Values from experiment

In the laboratory, Pb (for Au) shows an activation energy of diffusion of 0.436 eV.

According to lab measurements, NaCl (vacancy-pair contribution only, for Cl) has an activation energy of diffusion of 2.5 eV.

According to lab measurements, Ti (α, for H, 923 to 1123 K) has an activation energy of diffusion of 0.55289 eV.

According to lab measurements, Cu (dilute, for Fe, 973 to 1348 K) has an activation energy of diffusion of 2.25 eV.

In the laboratory, InSb (polycrystal, for Zn, 663 to 785 K) shows an activation energy of diffusion of 0.85 eV.

According to lab measurements, Si (for C) has an activation energy of diffusion of 2.9 eV.

In the laboratory, Ge (for Sb, 873 to 1123 K) shows an activation energy of diffusion of 2.4 eV.

In the laboratory, Ni (starting concentration 20.8 at% Mo, for Mo, 1393 to 1563 K) shows an activation energy of diffusion of 2.2029 eV.

In the laboratory, Cu (mono-vacancy contribution, from analysis of several experimental data sets, for Cu) shows an activation energy of diffusion of 2.09 eV.

In the laboratory, Si (neutral vacancy component, for B) shows an activation energy of diffusion of 3.46 eV.

In the laboratory, GaSb (for Ga) shows an activation energy of diffusion of 3.14 eV.

According to lab measurements, Nb (0.15 at.% O, for O, 315 to 423 K) has an activation energy of diffusion of 1.16 eV.

In the laboratory, Nb2O5 (film, γ, from oxidation, for O, 813 to 1113 K) shows an activation energy of diffusion of 1.85 eV.

According to lab measurements, Fe (Im-3m, ferrite (bcc), dilute Fe-C alloys, for C, 788 to 1058 K) has an activation energy of diffusion of 0.78489 eV.

According to lab measurements, Ni (from jump frequency in dilute Ni alloys, for D, 125 to 160 K) has an activation energy of diffusion of 0.395 eV.

According to lab measurements, MgO (for Sr) has an activation energy of diffusion of 3.09 eV.

In the laboratory, SrO (for Sr, 1473 to 1673 K) shows an activation energy of diffusion of 2.76 eV.

In the laboratory, Si (low dopant concentration, for B, 1273 to 1623 K) shows an activation energy of diffusion of 3.5 eV.

In the laboratory, Tl (cubic, for Tl) shows an activation energy of diffusion of 0.86729 eV.

According to lab measurements, Mg (P63/mmc, hcp, for Sn, 748 to 903 K) has an activation energy of diffusion of 1.5535 eV.

In the laboratory, LiNaSO4 (bcc, for Tl) shows an activation energy of diffusion of 0.68 eV.

In the laboratory, NaCl (for Ca) shows an activation energy of diffusion of 0.851 eV.

According to lab measurements, HfO2 (monoclinic, bulk diffusion, non-equilibrium samples with fixed vacancy concentration, for Zr) has an activation energy of diffusion of 2.1 eV.

According to lab measurements, Cr (bcc, for Cr) has an activation energy of diffusion of 4.6 eV.

According to lab measurements, InSb (self-diffusion, for In) has an activation energy of diffusion of 4.3 eV.

According to lab measurements, NaBr (Fm-3m, NaCl structure, for Br, 723 to 963 K) has an activation energy of diffusion of 2.02 eV.

In the laboratory, Ag (for Ag) shows an activation energy of diffusion of 1.92 eV.

According to lab measurements, Si (amorphous, amorphised by Si ion implantation, for Si, 733 to 873 K) has an activation energy of diffusion of 2.7 eV.

In the laboratory, UO2 (non-irradiated, hydrogen probably molecular, for H) shows an activation energy of diffusion of 0.62011 eV.

In the laboratory, GaAs (for Mg, 1198 to 1373 K) shows an activation energy of diffusion of 2.7 eV.

In the laboratory, Zn (hcp, for Zn) shows an activation energy of diffusion of 0.98 eV.

According to lab measurements, Ge (for Cu, 873 to 1123 K) has an activation energy of diffusion of 0.18 eV.